Laboratory data

Experiments find that Al2O3 (ceramic, approximate) has a thermal conductivity of 25.1 W/(m K). Experiments find that TiO2 (P42/mnm, rutile) has a thermal conductivity of 6.7 W/(m K). Experiment gives Fe (298 K) a thermal conductivity of 75.31 W/(m K). Experiment gives Ni3Al (polycrystal, annealed, residual resistivity 1.54 uohm cm, 300 K) a thermal conductivity of 28.85 W/(m K). Experiments find that Co3O4 has a thermal conductivity of 12.8 W/(m K). Experiment gives SiO2 (quartz, natural mineral, along c, 422 K) a thermal conductivity of 9 W/(m K). Experiment gives CaCO3 (R-3c, calcite) a thermal conductivity of 3.4 W/(m K). Experiments find that Au (pure) has a thermal conductivity of 310 W/(m K). Experiment gives ZrO2 (approximate value, 373 K) a thermal conductivity of 2 W/(m K). Experiment gives Ag2Se (P212121, β, orthorhombic, lattice part, approximate value) a thermal conductivity of 0.5 W/(m K). Experiments find that Sn (cast and hammered, 296 K) has a thermal conductivity of 62.5 W/(m K). Experiments find that Al2O3 (hexagonal, 1473 K) has a thermal conductivity of 5.27 W/(m K). Experiments find that Al (300 K) has a thermal conductivity of 237 W/(m K). Experiments find that SiO2 (amorphous, vitreous, typical value, 773 K) has a thermal conductivity of 2.1 W/(m K). Experiment gives Al2TiO5 (ceramic) a thermal conductivity of 1.4 W/(m K). Experiments find that FeSi2 (β, lattice part, n-type, 300 K) has a thermal conductivity of 4 W/(m K). Experiment gives ZrO2 (cubic, stabilised with CaO, 1273 K) a thermal conductivity of 2.3 W/(m K). Experiments find that Cu2SiS3 (polycrystal, low-temperature allotrope, 298 K) has a thermal conductivity of 1.2 W/(m K). Experiment gives ThO2 (373 K) a thermal conductivity of 8.5 W/(m K). Experiment gives Ge2Sb2Te5 (polycrystal, crystallized) a thermal conductivity of 0.53 W/(m K). Experiments find that Eu (298 K) has a thermal conductivity of 13.8 W/(m K). Experiment gives Zn0.98Al0.02O (n-type, 1273 K) a thermal conductivity of 5 W/(m K). Experiments find that BN (ceramic, hot-pressed, perpendicular orientation, 573 K) has a thermal conductivity of 28.7 W/(m K). Experiments find that Mo2B5 (approximate, 293 K) has a thermal conductivity of 50 W/(m K).